Reported measurements

Experiment gives ZrC (film, fcc) a density of 6.5 g/cm³.

Experiments find that Na2SO4 (orthorhombic) has a density of 2.664 g/cm³.

Experiments find that Pt0.826Rh0.174 (from specific gravity) has a density of 19.93 g/cm³.

Experiments find that AgCl has a density of 5.55 g/cm³.

Experiment gives Li2PdF6 (P21/c, Na2SnF6 type) a density of 4.02 g/cm³.

Experiment gives NaAl(SO4)2(H2O)6 (tamarugite) a density of 2.04 g/cm³.

Experiments find that Na3K6Ti2Al2Si8O26Cl3 (C2/m, altisite, X-ray density, natural) has a density of 2.67 g/cm³.

Experiment gives Nd (β, cubic) a density of 6.8 g/cm³.

Experiments find that Na2S2O3(H2O)5 (monoclinic, 290 K) has a density of 1.729 g/cm³.

Experiments find that NaAlSi2O6(H2O) (analcite) has a density of 2.24 g/cm³.

Experiments find that Lu (293 K) has a density of 9.842 g/cm³.

Experiment gives WS2 a density of 7.73 g/cm³.

Experiments find that Bi6Te2O13 (pingguite, measured specific gravity) has a density of 8.44 g/cm³.

Experiment gives CrK(SO4)2(H2O)12 a density of 1.81 g/cm³.

Experiments find that Nb2O5 (α, monoclinic) has a density of 4.55 g/cm³.

Experiment gives PbTlAgAs2S5 (hatchite) a density of 5.81 g/cm³.

Experiments find that Mn2Os(CN)6(H2O)8 (monoclinic, from measured lattice constants) has a density of 2.21 g/cm³.

Experiments find that Pb8As2O13(H2O)0.5 (specific gravity 15/15 C, 288 K) has a density of 8.04 g/cm³.

Experiment gives Sm2(Zr0.8Ce0.2)2O7 (ceramic, defect fluorite, theoretical density from XRD cell) a density of 6.6528 g/cm³.

Experiments find that Nb2C (hcp) has a density of 7.8 g/cm³.

Experiments find that TiO2 (P42/mnm, rutile, given as specific gravity) has a density of 4.17 g/cm³.

Experiments find that ZnIn2S4 (R3m, (III)a layered polytype) has a density of 4.38 g/cm³.

Experiment gives Ca8H2(PO4)6(H2O)5 (octacalcium phosphate, triclinic, approximate) a density of 2.61 g/cm³.

Experiments find that Rb2LiLaBr6 (Fm-3m, elpasolite, Ce-doped) has a density of 3.9 g/cm³.